- SnO2 (approximate value): band gap (experimental) 3.5 eV
- Sb2S3 (stibnite): band gap (experimental) 1.7 eV
- LaRhO3 (perovskite): band gap (experimental) 1.6 eV
- SiC (4H, 300 K): band gap (experimental) 3.23 eV
- ZnSiAs2: band gap (experimental) 1.75 eV
- GaN (F-43m, zincblende): band gap (experimental) 3.2 eV
- GaAs (242 K): band gap (experimental) 1.4 eV
- MnO2: band gap (experimental) 0.25 eV
- Si: band gap (experimental) 1.04 eV
- GaSb (direct, at or near helium temperature, magnetoabsorption, 4 K): band gap (experimental) 0.81 eV
- AlAs (298 K): band gap (experimental) 2.17 eV
- Hf0.7Al0.3O1.85 (film, Al/(Hf+Al) = 30%, oxygen content nominal, O 1s energy loss XPS): band gap (experimental) 6.3 eV
- InSb: band gap (experimental) 0.18 eV
- Zn0.94Mg0.06O (film, sputtered film): band gap (experimental) 3.38 eV
- In0.52Al0.48As (film, low-temperature grown, 298 K): band gap (experimental) 1.45 eV
- LiF (bulk): band gap (experimental) 14.2 eV